{"formula": "Nb3Sn (arc melted)", "source": "experimental", "superconducting temperature [K]": 18.1}
{"formula": "BiPd0.45Pt0.55", "source": "experimental", "superconducting temperature [K]": 3.7}
{"formula": "C (film, 1.9e+21 carriers per cm³, diamond, B-doped, 8.4e21 B/cm3 by SIMS, (111) homoepitaxial)", "source": "experimental", "superconducting temperature [K]": 7}
{"formula": "Li4Mo6S8 (Chevrel phase)", "source": "experimental", "superconducting temperature [K]": 4.4}